{"formula": "Pa (Im-3m, β, bcc, phase stable above 1170 C)", "source": "experimental", "unit cell": "a = 3.81 Å"}
{"formula": "Mn2U (Fd-3m, C15 Cu2Mg type)", "source": "experimental", "unit cell": "a = 7.147 Å"}
{"formula": "SrNb6O16 (powder, from two-phase sample)", "source": "experimental", "unit cell": "a = 3.956 Å, b = 10.189 Å, c = 14.794 Å"}
{"formula": "BiFe0.99Zr0.01O3 (R3c, ceramic, R3c distorted perovskite, hexagonal axes, 298 K)", "source": "experimental", "unit cell": "a = 5.581 Å, c = 13.879 Å"}
{"formula": "LiCrTiO4 (Fd-3m, spinel)", "source": "experimental", "unit cell": "a = 8.32 Å"}
{"formula": "AgPt3 (Pm-3m, L1_2)", "source": "experimental", "unit cell": "a = 3.89 Å"}
{"formula": "Bi1.8Pb0.2Sr2Ca2Cu3O10 (ceramic, 2223, nominal composition, oxygen content not determined)", "source": "experimental", "unit cell": "a = 5.413 Å, b = 5.413 Å, c = 37.13 Å"}
{"formula": "Ag3Al (P4132, beta-Mn type)", "source": "experimental", "unit cell": "a = 6.92 Å"}
{"formula": "Ti0.96W0.04 (α″ martensite (orthorhombic), metastable, quenched)", "source": "experimental", "unit cell": "a = 3 Å, b = 4.995 Å, c = 4.655 Å"}
{"formula": "Ba(UO2)2(PO4)2(H2O)6 (uranocircite)", "source": "experimental", "unit cell": "a = 6.95 Å, c = 8.44 Å"}
{"formula": "MnUO4", "source": "experimental", "unit cell": "a = 6.647 Å, b = 6.984 Å, c = 6.75 Å"}
{"formula": "GdMn0.8Fe0.2O3 (polycrystal, orthorhombic perovskite)", "source": "experimental", "unit cell": "a = 5.32 Å, b = 5.777 Å, c = 7.495 Å"}